{"formula": "MnFe2O4 (spinel)", "source": "measured", "saturation moment per atom [μB]": 0.693}
{"formula": "IrMnSb (F-43m, C1_b half-Heusler)", "source": "measured", "saturation moment per atom [μB]": 1.27}
{"formula": "Fe (film, bcc, 9 monolayer epitaxial film on Ag(001), overcoated, layer-averaged)", "source": "measured", "saturation moment per atom [μB]": 2}
{"formula": "CrO2", "source": "measured", "saturation moment per atom [μB]": 0.667}
{"formula": "Fe72Pt28 (atomically ordered, 4.2 K)", "source": "measured", "saturation moment per atom [μB]": 2.15}
{"formula": "FeCoCrO4 (spinel)", "source": "measured", "saturation moment per atom [μB]": 0.143}
{"formula": "Fe2P0.67As0.33", "source": "measured", "saturation moment per atom [μB]": 1}
{"formula": "Sm3Fe26.7V2.3 (C2/m, powder, 298 K)", "source": "measured", "saturation moment per atom [μB]": 1.06}
{"formula": "Li(Fe0.7Al0.3)5O8 (spinel, 0 K)", "source": "measured", "saturation moment per atom [μB]": 0.0143}
{"formula": "Ho0.4Gd0.6Al2 (4.2 K)", "source": "measured", "saturation moment per atom [μB]": 2.7}
{"formula": "MnCr2O4 (spinel, 4 K)", "source": "measured", "saturation moment per atom [μB]": 0.171}
{"formula": "UNi2 (Laves phase, from approach to saturation fit, 5 K)", "source": "measured", "saturation moment per atom [μB]": 0.0433}
{"formula": "Co2FeAl (Im-3m, film, A2, polycrystalline, on SiOx, grown at 300 K)", "source": "measured", "saturation moment per atom [μB]": 1.25}
{"formula": "La0.5Sr1.5CoO4 (K2NiF4 type, 0 K)", "source": "measured", "saturation moment per atom [μB]": 0.071}
{"formula": "Ni0.55Pt0.45 (extrapolated to 0 K)", "source": "measured", "saturation moment per atom [μB]": 0.25}
{"formula": "Fe75P15C10 (amorphous, splat-cooled, 0 K)", "source": "measured", "saturation moment per atom [μB]": 1.35}